Values from experiment

Measurements on Sr4Pb1.5Sb5O5Se8 (monoclinic) yield a unit cell of a = 18.84 Å, b = 4.234 Å, c = 15.336 Å. Measurements on Cu2GeSe3 (tetragonal ZnS-type) yield a unit cell of a = 5.59 Å, c = 10.968 Å. Measurements on Na2(UO2)SiO4 (I41/acd) yield a unit cell of a = 12.718 Å, c = 13.376 Å. Measurements on Cs6InAs3 (monoclinic) yield a unit cell of a = 10.469 Å, b = 6.356 Å, c = 12.208 Å. Measurements on SrLa4Ti5O17 (orthorhombic) yield a unit cell of a = 5.549 Å, b = 31.299 Å, c = 3.91 Å. By experiment, one obtains for K2Hg3Ge2S8 (monoclinic) a unit cell of a = 9.595 Å, b = 8.361 Å, c = 9.664 Å. Measurements on Co(NH3)5Cl3 (orthorhombic cell) yield a unit cell of a = 13.26 Å, b = 10.34 Å, c = 6.72 Å. Measurements on CsBi0.6La0.4Nb2O7 (powder, 298 K) yield a unit cell of a = 5.496 Å, b = 5.46 Å, c = 11.325 Å. By experiment, one obtains for TaBr5 (orthorhombic) a unit cell of a = 6.155 Å. Measurements on (NH4)2LiBi(NO2)6 (J2_1 or related) yield a unit cell of a = 10.63 Å. Measurements on ZrN (fcc) yield a unit cell of a = 4.6 Å. By experiment, one obtains for OsSe2 (Pa-3, pyrite) a unit cell of a = 5.933 Å. By experiment, one obtains for C (cubic, 298 K) a unit cell of a = 3.57 Å. Measurements on PdGeF6 (R-3, LiSbF6 type) yield a unit cell of a = 5.02 Å, c = 14.13 Å. By experiment, one obtains for Cd4SiS6 (monoclinic) a unit cell of a = 12.34 Å. Measurements on Zr (cph) yield a unit cell of a = 3.23 Å. Measurements on MoO3 (orthorhombic layer structure, Pbnm, 298 K) yield a unit cell of a = 3.963 Å, b = 13.855 Å, c = 3.696 Å. Measurements on Yb0.95Fe4Sb12 (Im-3, filled skutterudite) yield a unit cell of a = 9.159 Å. Measurements on La1.85Ce0.15CuO4 (I4/mmm, film, T', as-deposited epitaxial film on SrTiO3(100), oxygen content not determined) yield a unit cell of c = 12.41 Å. By experiment, one obtains for K2Pt(SCN)6 (K2Pt(SCN)6 type) a unit cell of a = 6.73 Å, c = 10.26 Å. Measurements on Ga (α-Ga) yield a unit cell of a = 4.524 Å, b = 4.523 Å, c = 7.661 Å. By experiment, one obtains for Ca2RhH5 (Fm-3m, powder, fluorite-type metal lattice) a unit cell of a = 7.24 Å. Measurements on HBO2 (P-43n, cubic, HBO2-I) yield a unit cell of a = 8.87 Å. Measurements on AlPO4(H2O)2 (variscite 2O) yield a unit cell of a = 9.9 Å, b = 9.66 Å, c = 17.18 Å.